Laboratory data

composition, source, core-level binding energy [eV]
"Sn (3d3/2, for Sn)", measured, 492.68
"TeO2 (O 1s, for O)", measured, 530.5
"Cr (2p, metallic Cr in binder of WC-10Co-4Cr coating, for Cr)", measured, 574.2
"Os (5s1/2, for Os)", measured, 84
"NiO (O 1s, relative to Fermi level, for O)", measured, 529.6
"Be (1s, for Be)", measured, 111.8
"Os (4p1/2, for Os)", measured, 547
"(NH4)3Al(OH)6Mo6O18 (1s, relative to C 1s = 285.0 eV, anhydrous sample, for O)", measured, 530.8
"Ag (3s1/2, for Ag)", measured, 717
"SiO2 (Si 2p, Si4+ oxide peak, in the dark, oxide on Si in NFDA/TiO2/Si photocathode, for Si)", measured, 103.3
"SiO2 (amorphous, film, O 1s, approximate, oxide on Si wafer, for O, 298 K)", measured, 533
"I (3d3/2, from valence band top, for I)", measured, 630.8